{"formula": "GaAs (under 0.75 atm As2, for As, 1323 K)", "source": "lab-measured", "diffusion coefficient [cm²/s]": 1.5e-15}
{"formula": "Ni0.51Al0.49 (Pm-3m, B2, for Co, 1423 K)", "source": "lab-measured", "diffusion coefficient [cm²/s]": 1e-11}
{"formula": "Ti (Im-3m, β (bcc), for Mo, 1273 K)", "source": "lab-measured", "diffusion coefficient [cm²/s]": 3e-10}
{"formula": "ZnSe (Se-rich anneal, at 2e20 In per cm3, for In, 1023 K)", "source": "lab-measured", "diffusion coefficient [cm²/s]": 1.8e-09}